Laboratory data

Task: give the experimental result for CsFeBP2O8(OH).
Answer: monoclinic angle β 102.58 °

Q: What monoclinic angle β has been measured for Mg(PO3OH)(H2O)7 (phosphorrösslerite)?
A: 95.18 °.

Q: What monoclinic angle β has been measured for HF(H2O)0.5?
A: 96.57 °.

Q: What monoclinic angle β has been measured for Pd2As (α)?
A: 94 °.

Q: What monoclinic angle β has been measured for TlErTe2 (monoclinic)?
A: 110 °.

Q: What monoclinic angle β has been measured for (Li(NH3)4)4Sn4(NH3)4 (I2/a setting)?
A: 104.9 °.

Q: What monoclinic angle β has been measured for Pr3Cl(SiS4)2 (monoclinic)?
A: 97.4 °.

Task: give the experimental result for Sn0.5Ti5Se8 (monoclinic, made by ion exchange).
Answer: monoclinic angle β 104.03 °

Q: What monoclinic angle β has been measured for Se (β-Se8 (monoclinic), P21/a setting, 293 K)?
A: 93.75 °.

Q: What monoclinic angle β has been measured for VO2 (VO2 (B))?
A: 106.97 °.

Q: What monoclinic angle β has been measured for Gd2Cl3 (Gd2Cl3 type)?
A: 117.64 °.

Q: What monoclinic angle β has been measured for NaCN(H2O)2 (150 K)?
A: 102.07 °.

Task: give the experimental result for Er3F(Si3O10) (fluorthalenite type).
Answer: monoclinic angle β 97.209 °

Task: give the experimental result for FeAlPO5 (monoclinic).
Answer: monoclinic angle β 98.19 °

Task: give the experimental result for Pr7O6(BO3)(PO4)2 (monoclinic).
Answer: monoclinic angle β 97.24 °

Q: What monoclinic angle β has been measured for VO2 (VO2(B))?
A: 106 °.